Q: What static permittivity has been measured for Sc0.43Al0.57N (literature value)?
A: 17.

Q: What static permittivity has been measured for Bi0.5Pb0.5Dy0.05Fe0.45Ti0.5O3 (ceramic, tetragonal perovskite, at 100 kHz, 298 K)?
A: 179.95.

Q: What static permittivity has been measured for Na0.52Ca0.48Al1.48Si2.52O8 (plagioclase, radio frequencies, natural mineral)?
A: 6.3.

Q: What static permittivity has been measured for ZnS (F-43m, zincblende, long-wave electrical value)?
A: 7.85.

Q: What static permittivity has been measured for CaF2 (Fm-3m, fluorite, at 640 kHz)?
A: 6.7.

Q: What static permittivity has been measured for CaCO3 (R-3c, calcite, in the basal plane, 298 K)?
A: 8.49.

Q: What static permittivity has been measured for PbZr0.52Ti0.48O3 (film, perovskite, at 100 Hz, 500 nm epitaxial film, Au top electrode, along [001])?
A: 1500.

Task: give the experimental result for Ba2NaNb5O15 (orthorhombic, tungsten bronze type, along c, 298 K).
Answer: static permittivity 43

Q: What static permittivity has been measured for Ho2O3 (cubic, bulk value)?
A: 13.1.

Q: What static permittivity has been measured for LiTaO3 (constant stress, along c)?
A: 43.4.

Q: What static permittivity has been measured for Pb0.87La0.13(Zr0.7Ti0.3)0.9675O3 (ceramic, fired at 1320 C, after 4 kV/mm DC treatment, 298 K)?
A: 2512.

Task: give the experimental result for Ba0.5Sr0.5Nb2O6 (P4bm, 298 K).
Answer: static permittivity 450